Laboratory data

| compound | bond length [Å], measured |
|---|---|
| Dy2(SO4)3(H2O)8 (to O(9), shortest of eight Dy-O, for Dy-O) | 2.296 |
| MoUC2 (Pnma, MoUC2 type (oP16), shortest U-C distance, for U-C) | 2.39 |
| PCl3 (intramolecular bond in molecular crystal, for P-Cl) | 2.034 |
| Sr2CuF6 (P-4b2, powder, shortest, Sr(1) site, for Sr-F) | 2.42 |
| Zn (P63/mmc, hcp, within hexagonal layer, for Zn-Zn) | 2.66 |
| K3CrO8 (I-42m, shorter of two Cr-O distances, refined structure, for Cr-O) | 1.846 |
| Xe (Fm-3m, fcc, for Xe-Xe, 4 K) | 4.34 |
| MgPt(CN)4(H2O)7 (intra-chain Pt-Pt stacking distance, for Pt-Pt) | 3.155 |
| MgI2 (P-3m1, CdI2 type, for Mg-I) | 2.94 |
| NiSi (Pnma, MnP type, for Ni-Si) | 2.29 |
| Zr (P63/mmc, hcp, for Zr-Zr, 298 K) | 3.2 |
| VOSO4 (P4/n, powder, α, shortest V-O(1) along chain, for V-O) | 1.63 |
| LaMgAl11O19 (P63/mmc, magnetoplumbite, mean, tetrahedral 4f site, for Al-O) | 1.85 |
| TlMnF4(H2O) (shortest equatorial Mn-F of distorted octahedra, for Mn-F, 20 K) | 1.719 |
| MnS (β, sphalerite, for Mn-S) | 2.42 |
| KF (Fm-3m, NaCl structure, for K-F, 298 K) | 2.672 |
| ICl2SbF6 (Cmce, orthorhombic, for I-Cl) | 2.268 |
| Cs6Ni5F16 (Cmce, M-F within face-sharing octahedra, for Ni-F) | 2.019 |
| Mg2SiO4 (β (wadsleyite), average over tetrahedron, for Si-O) | 1.651 |
| ThTi2O6 (C2/m, β, brannerite, shortest, four bonds, for Th-O) | 2.35 |
| P2O5 (Fdd2, R-P2O5 (three-dimensional network), P-O(I), bridging oxygen, for P-O) | 1.61 |
| KLi6IrO6 (R-3m, stuffed α-Li6UO6 type, for Ir-O) | 2 |
| MgSO4(H2O)5 (mean of six in MeO6 octahedron, for Mg-O) | 2.063 |
| Ag3AsO4 (for Ag-O) | 2.34 |
| KNbO3 (mean of 12 K-O, for K-O) | 2.84 |
| NaF (cation-anion distance, half the cubic cell edge, for Na-F) | 2.31 |
| AgSCN (for Ag-N) | 2.223 |
| Sr2GeS4 (P21/m, monoclinic, shortest, Sr(1)-S(2), for Sr-S) | 2.96 |
| Ru (P63/mmc, hcp, for Ru-Ru) | 2.64 |
| CrI2 (four shorter bonds, for Cr-I) | 2.74 |
| SmCl(OH)2 (P21/m, for Sm-Cl) | 2.7 |
| BaTiO3 (tetragonal perovskite, shortest Ba-O distance, for Ba-O) | 2.8 |